composition, source, formation enthalpy [kJ/mol]
"Dy2O3 (Ia-3, C-type (bcc), 298.15 K)", experimental, -1865
Ba(ClO3)2(H2O) (monoclinic), experimental, -1048
Sn2Sb6Se11 (298 K), experimental, -596.9
NO2Al(NO3)4, experimental, -997.5
LuCl3 (298 K), experimental, -954
Mo4O11 (298 K), experimental, -2809.3
"CaS (Fm-3m, NaCl type (B1), 298 K)", experimental, -461
ThCl4 (orthorhombic), experimental, -1194
SrO2 (298 K), experimental, -633.4
(Ca2SiO4)6(H2O)7 (298 K), experimental, -15990
"Al2Si4O10(OH)2 (pyrophyllite, 298.15 K)", experimental, -5628.8
"V2O4 (lenoblite, 298 K)", experimental, -1435
UOBr3 (298 K), experimental, -947.7
YPb3, experimental, -112.1
"Co3O4 (cubic, 298 K)", experimental, -910
K2MoO4 (monoclinic), experimental, -1499